Reported measurements

[measured] InP ((100) face, n-type, chemically etched surface, Au/Ti contact, with Ti, 300 K): Schottky barrier for electrons = 0.53 eV
[measured] Si ((100) face, n-type, epitaxial interface with inclined type-A (111) facets, with NiSi2): Schottky barrier for electrons = 0.65 eV
[measured] SiC (P63mc, 6H, n-type, contact deposited at 900 C, with WC, 398 K): Schottky barrier for electrons = 0.89 eV
[measured] SiC (P63mc, (000-1) face, 4H, n-type, C face, with Au, 300 K): Schottky barrier for electrons = 1.8 eV
[measured] GaN (film, unintentionally doped n-type, approximate, with Pt): Schottky barrier for electrons = 1 eV
[measured] ZnO (film, n-type, in the dark, ideality factor 1.37, with Pd, 298 K): Schottky barrier for electrons = 0.738 eV
[measured] GaAs ((001) face, contact annealed at 550 C, unreacted interface, with Ta): Schottky barrier for electrons = 0.77 eV
[measured] ZnS (n-type, with Pd, 300 K): Schottky barrier for electrons = 1.87 eV
[measured] ZnO ((0001) face, O-terminated, n-type, with Pd): Schottky barrier for electrons = 0.73 eV
[measured] Si ((111) face, n-type, with Cu): Schottky barrier for electrons = 0.62 eV
[measured] GaN ((0001) face, laterally homogeneous, image-force corrected, with Au): Schottky barrier for electrons = 1.27 eV
[measured] SiC (P63mc, 4H, typical value, thermionic emission analysis, with Ti, 298 K): Schottky barrier for electrons = 1.27 eV
[measured] Si (with Pb, 300 K): Schottky barrier for electrons = 0.6 eV
[measured] Ge (n-type; average where reported values spread, with Ir, 300 K): Schottky barrier for electrons = 0.42 eV
[measured] SiC (n-type, highest reported value, with Ni, 300 K): Schottky barrier for electrons = 1.4 eV
[measured] ZnO ((000-1) face, low-defect crystal, solvent cleaned, air-exposed, ideality factor 1.66, with Ir): Schottky barrier for electrons = 0.54 eV
[measured] InP ((100) face, n-type, in situ cleaned surface, from surface Fermi level, with Al, 298 K): Schottky barrier for electrons = 0.35 eV
[measured] ZnO (vacuum-cleaved surface, vapour-deposited Ag, with Ag): Schottky barrier for electrons = 0.68 eV
[measured] Si (n-type Si, contact not annealed, ideality factor 1.05, with Cr): Schottky barrier for electrons = 0.59 eV
[measured] Ge (effective barrier, lowered by As implantation after germanidation and segregation anneal, with NiGe): Schottky barrier for electrons = 0.14 eV
[measured] SiC (P63mc, 6H, laterally homogeneous, extrapolated to n=1, with Ti): Schottky barrier for electrons = 1.03 eV
[measured] GaN (film, 5e+17 carriers per cm³, n-type, ideality factor 1.2, with Cu, 298 K): Schottky barrier for electrons = 1.13 eV
[measured] ZnO (vacuum cleaved, with Au, 300 K): Schottky barrier for electrons = 0.65 eV
[measured] Si ((111) face, epitaxial type B (twinned) NiSi2, with NiSi2): Schottky barrier for electrons = 0.8 eV
[measured] GaAs (n-type, highest reported value, with Sn, 300 K): Schottky barrier for electrons = 0.82 eV
[measured] Si (n-type, baseline device without purposeful interfacial oxide, with Ag): Schottky barrier for electrons = 0.73 eV
[measured] Ga2O3 ((010) face, β, with Ni, 300 K): Schottky barrier for electrons = 1.5 eV
[measured] SiC (P63mc, (0001) face, 6H, n-type, Si face, with Pd, 300 K): Schottky barrier for electrons = 1.11 eV
[measured] ZnO (film, N-doped layer, Zn-polar, grown at 300 C, with Au): Schottky barrier for electrons = 0.69 eV
[measured] GaAs ((110) face, n-type, UHV-cleaved, metal deposited in situ, with Cr): Schottky barrier for electrons = 0.67 eV
[measured] InP ((110) face, n-type, chemically etched surface, with Ni, 183 K): Schottky barrier for electrons = 0.36 eV
[measured] SiO2 (amorphous, film, relative to Al barrier set at 3.2 eV, with Mg): Schottky barrier for electrons = 2.4 eV